Reported measurements

- Al2O3 (ceramic, HV 0.5, purity above 99.9 wt%, 298 K): Vickers hardness (experimental) 19 GPa
- NaBr (Fm-3m, NaCl structure, 298 K): Vickers hardness (experimental) 0.13 GPa
- NbN (bulk): Vickers hardness (experimental) 14 GPa
- Si3N4 (ceramic, hot isostatically pressed): Vickers hardness (experimental) 20 GPa
- KCl (Fm-3m, NaCl structure, 298 K): Vickers hardness (experimental) 0.13 GPa
- VB2: Vickers hardness (experimental) 21 GPa
- B4C (ceramic, approximate, 298 K): Vickers hardness (experimental) 35 GPa
- Nb4AlC3 (P63/mmc, ceramic, Ti4AlN3 type, load-independent value above 50 N): Vickers hardness (experimental) 2.6 GPa
- AlN (ceramic, micro-hardness): Vickers hardness (experimental) 13 GPa
- ZrB2 (P6/mmm, C32): Vickers hardness (experimental) 22 GPa
- Ni: Vickers hardness (experimental) 0.65 GPa
- TiC: Vickers hardness (experimental) 30 GPa
- TiB2: Vickers hardness (experimental) 33 GPa
- Nb (1473 K): Vickers hardness (experimental) 0.16 GPa
- (ZrO2)0.97(Y2O3)0.03 (P42/nmc, ceramic, tetragonal, 1 kg load, sintered at 1450 C): Vickers hardness (experimental) 12 GPa
- Ti3SiC2 (polycrystal): Vickers hardness (experimental) 4 GPa